Experimental results

formula	zone-centre LO phonon (measured) [meV]
CuCl (F-43m, zincblende, 4 K)	25.9
Ga0.5In0.5As (film, GaAs-like mode, 300 K)	33.8
InSb	23.8
AlP	61.9
InAs (4 K)	30.2
SnTe (Fm-3m, rock salt, 300 K)	17
CdSe (P63mc, wurtzite, 4 K)	26
CdSe (wurtzite, 4 K)	26
AgBr	17
AlSb (p-type, 300 K)	42.1
GaAs (listed as maximum phonon energy)	36
ZnSe (zincblende, 4 K)	31.4